Measured properties

composition & method & reflectance [%] \\
\hline
Al (at 650 nm, polished surface) & experiment & 89 \\
Ag (at 636 nm, 298 K) & experiment & 94.1 \\
CaSO4(H2O)2 (at 94000 nm, gypsum, residual-ray band) & experiment & 35.4 \\
Bi4TeS2 (R-3m, at 640 nm, joséite, R2, higher of two polarisations, natural mineral) & experiment & 61.6 \\
Cu5Te3 (at 700 nm, weissite, R1, lower of the bireflectance pair) & experiment & 26.4 \\
Sb (at 2000 nm) & experiment & 60 \\
FeTiO3 (R-3, at 400 nm, ilmenite, mean over natural grains, unpolarised, in air) & experiment & 20.2 \\
Ni (at 300 nm, fcc) & experiment & 41.3 \\
PbS (Fm-3m, at 650 nm, galena, polished mineral surface, in air) & experiment & 42 \\
Pb2Bi2S5 (at 370 nm, cosalite, mean over grains, unpolarised, natural mineral) & experiment & 43.5 \\
Ag (film, at 385 nm, chemically deposited, normal incidence) & experiment & 81.4 \\
SiO2 (amorphous, at 22000 nm) & experiment & 34 \\